Measured properties

CuBr | measured | static permittivity 8